Reported measurements

Researchers measured Ni (polycrystal, semi-hard) and found that its saturation magnetostriction is -35 10⁻⁶.

Researchers measured CoFe2O4 (spinel, along [100], 298 K) and found that its saturation magnetostriction is -600 10⁻⁶.

Researchers measured Fe3O4 (saturation, along [100], 293 K) and found that its saturation magnetostriction is -20 10⁻⁶.

When Fe85Si15 (amorphous, film, as-deposited, rf sputtered on glass) is measured, the saturation magnetostriction is 15 10⁻⁶.

When CuFe2O4 (spinel, along [100]) is measured, the saturation magnetostriction is -58 10⁻⁶.

Researchers measured Fe0.938Si0.062 (3.2 wt% Si, along [111], 298 K) and found that its saturation magnetostriction is -4 10⁻⁶.

When Fe0.844V0.156 (along [100], 298 K) is measured, the saturation magnetostriction is 43 10⁻⁶.

When Er3Fe5O12 (along [100], 298 K) is measured, the saturation magnetostriction is 1 10⁻⁶.

Researchers measured Ni (along [100], 298 K) and found that its saturation magnetostriction is -54 10⁻⁶.

When Yb3Fe5O12 (Ia-3d, garnet, along [111], 298 K) is measured, the saturation magnetostriction is -4.5 10⁻⁶.

When Li0.5Ga1.4Fe1.1O4 (spinel, along [100]) is measured, the saturation magnetostriction is -12 10⁻⁶.

Researchers measured Fe0.982Sn0.018 (along [111], 293 K) and found that its saturation magnetostriction is -14 10⁻⁶.

When Ni0.5Zn0.5Fe2O4 (polycrystal, spinel) is measured, the saturation magnetostriction is -11 10⁻⁶.

Researchers measured NiFe2O4 (polycrystal, 298 K) and found that its saturation magnetostriction is -33 10⁻⁶.

Researchers measured Fe0.710Ni0.290 (polycrystal, 30 wt% Ni) and found that its saturation magnetostriction is 0 10⁻⁶.

Researchers measured Fe80P13C7 (amorphous, roller-quenched ribbon) and found that its saturation magnetostriction is 31 10⁻⁶.

Researchers measured Ni0.5Fe0.5 (50% Ni) and found that its saturation magnetostriction is 25 10⁻⁶.

When Fe73.2Ga26.7C0.1 (value is (3/2) lambda100, rapidly cooled, along [100]) is measured, the saturation magnetostriction is 450 10⁻⁶.

When Ni (semi-hard temper) is measured, the saturation magnetostriction is -35 10⁻⁶.

Researchers measured Fe83Ga17 (polycrystal, <001>-textured rod, along rod axis, as directionally solidified, no prestress) and found that its saturation magnetostriction is 188 10⁻⁶.

When Fe (along [100], 298 K) is measured, the saturation magnetostriction is 22 10⁻⁶.

Researchers measured Fe0.95Si0.05 (along [100], 298 K) and found that its saturation magnetostriction is 27 10⁻⁶.

Researchers measured Ni (fcc, along [100], 298 K) and found that its saturation magnetostriction is -46 10⁻⁶.

When Fe0.81Ga0.19 (polycrystal, A2, directionally grown rod, 20 mm/h, along rod axis, strong <001> texture, 46.3 MPa compressive prestress) is measured, the saturation magnetostriction is 254 10⁻⁶.